Q: What melting point has been measured for Fe0.947O?
A: 1370 °C.

Task: give the experimental result for Co0.5LiGe1.5O4 (spinel).
Answer: melting point 980 °C

Task: give the experimental result for WOCl4.
Answer: melting point 210 °C

Q: What melting point has been measured for HNSO (monomeric thionylimide)?
A: -94 °C.

Task: give the experimental result for ZrCl4 (above its sublimation point, under pressure).
Answer: melting point 437 °C

Task: give the experimental result for Ba2Cd (incongruent).
Answer: melting point 411 °C

Q: What melting point has been measured for Al3Mg2 (Fd-3m, β)?
A: 447 °C.

Task: give the experimental result for NF3 (solid, triple point).
Answer: melting point -207 °C